Measured properties

composition	elastic constant C11 (measured) [GPa]
Si (diamond cubic, p-type, 410 ohm cm, 298 K)	165.8
Ti0.615V0.385 (β (bcc))	148.96
SiO2 (α-quartz, 300 K)	86.4
Mg0.94Fe0.06SiO3 (orthorhombic pyroxene, 298 K)	229.3
Cd (P63/mmc, hcp, 300 K)	115.2
Be (P63/mmc, hcp α, 99.1% pure, 373 K)	280.2
KI (295 K)	27.6
SiO2 (quartz, adiabatic)	87.5